Values from experiment

formula	activation energy of ionic conduction (experimental) [eV]
La9NdSi6O27 (P63/m, ceramic, apatite, total conductivity including grain boundaries, from sigma*T Arrhenius fit, for O)	0.79